Experimental results

According to lab measurements, Na2Ca5(SO4)6(H2O) (at 589 nm, greatest principal value) has a refractive index of 1.567.
In the laboratory, Cs (at 633 nm) shows a refractive index of 0.242.
According to lab measurements, SiO2 (at 589 nm, quartz, in the basal plane) has a refractive index of 1.543.
In the laboratory, PbTe (at 488 nm) shows a refractive index of 2.14.
According to lab measurements, Na2S2O6(H2O)2 (Pnma, at 589 nm, least principal value) has a refractive index of 1.482.
According to lab measurements, Ge (at 11000 nm) has a refractive index of 4.0035.
According to lab measurements, GaP has a refractive index of 3.36.
According to lab measurements, LiNb0.19Ta0.81O3 (at 900 nm, in the basal plane, 293 K) has a refractive index of 2.1615.
In the laboratory, ThO2 (film, at 400 nm, 95.2 nm thick film) shows a refractive index of 1.852.
According to lab measurements, CoSeO3(H2O)2 (P21/c, at 589 nm, cobaltomenite, least principal value) has a refractive index of 1.681.
In the laboratory, Mg4(OH)2(CO3)3(H2O)3 (at 589 nm, hydromagnesite, middle principal value) shows a refractive index of 1.529.
According to lab measurements, Ca3Fe2(SiO4)3 (at 589 nm, andradite, natural gem mineral) has a refractive index of 1.888.